Measured properties

V6C5 (disordered V6C5, for C, 1973 to 2473 K) by measurement -> diffusion prefactor D0 2.65 cm²/s
Fe (polycrystal, γ, for Fe, 1223 to 1473 K) by measurement -> diffusion prefactor D0 2.5 cm²/s
Ta (chemical diffusion, for C, 463 to 2953 K) by measurement -> diffusion prefactor D0 0.0067 cm²/s
Fe (polycrystal, for Fe, 1073 to 1373 K) by measurement -> diffusion prefactor D0 2.73 cm²/s